According to lab measurements, TbMn6Sn5.4Ga0.6 (Sn-2d site, moments along c, for Sn, 167 K) has a hyperfine field of 29.91 T.
In the laboratory, Fe2O3 (hematite, hematite component in soil, for Fe, 298 K) shows a hyperfine field of 51 T.
In the laboratory, Fe2MnAl (Fm-3m, L21, Fe X-sublattice, low-field sextet; sample also contains fct phase, for Fe, 80 K) shows a hyperfine field of 24.4 T.
In the laboratory, Tb2Co7B3 (Co 2c site, for Co, 4.2 K) shows a hyperfine field of 12.8 T.
According to lab measurements, FeS (P-62c, troilite, natural troilite in L5 chondrite, for Fe, 298 K) has a hyperfine field of 31.27 T.
According to lab measurements, Fe1.95Ge (P63/mmc, β, B8_2, 2d site, for Fe, 300 K) has a hyperfine field of 17.5 T.
In the laboratory, Fe2O3 (maghemite, weathering product in bulk meteorite sample, for Fe, 300 K) shows a hyperfine field of 50 T.
According to lab measurements, Gd (for Gd) has a hyperfine field of 37.2 T.
In the laboratory, FeCO3 (siderite, for Fe, 4.2 K) shows a hyperfine field of 18.4 T.
In the laboratory, Np2C3 (for Np, 77 K) shows a hyperfine field of 240 T.
According to lab measurements, La0.75Ca0.25Mn0.955Fe0.045O3 (second of three sextets, for Fe, 4.2 K) has a hyperfine field of 49 T.
According to lab measurements, La2Co14B (16k2 site, for Co, along c, 4.2 K) has a hyperfine field of 16.12 T.